Reported measurements

- ZnV2O6 (nanowires): monoclinic angle β (measured) 111.55 °
- Li2NiP2S6: monoclinic angle β (measured) 104 °
- LiTaGeO5 (sphene type): monoclinic angle β (measured) 119.55 °
- PbNi3(P2O7)2: monoclinic angle β (measured) 112.26 °
- Na0.396K0.005Mg0.537Ca0.550Fe0.072Cr0.022Ti0.007Mn0.001Al0.433Si1.971O6 (omphacite, hydrous, ~710 ppm water, 298 K): monoclinic angle β (measured) 106.76 °
- RhAs2 (RhP2 type): monoclinic angle β (measured) 114.33 °
- SmLiO2 (powder, δ): monoclinic angle β (measured) 103.05 °
- Cu5.9Ag1.3Pb1.2Bi11.2S22 (paderaite): monoclinic angle β (measured) 106 °
- Sc2Dy3S7 (monoclinic Y5S7 type): monoclinic angle β (measured) 104.8 °
- CsNd(SO4)2(H2O)4: monoclinic angle β (measured) 94.49 °
- NH4H2PO3 (monoclinic): monoclinic angle β (measured) 120.16 °
- Al(NO3)3(H2O)9 (monoclinic): monoclinic angle β (measured) 95.68 °